By experiment, one obtains for (K0.44Na0.52Li0.04)(Nb0.84Ta0.10Sb0.06)O3 (ceramic, perovskite, at 1 kHz) a static permittivity of 1865. Measurements on Ba4La2Ti3Nb2O18 (ceramic, microwave frequency) yield a static permittivity of 55.1. Measurements on MgFe2O4 (ceramic, at 6.6 cm wavelength, sintered 1200 C, slowly cooled) yield a static permittivity of 8.53. By experiment, one obtains for Ca3ZrSi2O9 (ceramic, microwave frequency) a static permittivity of 10.6.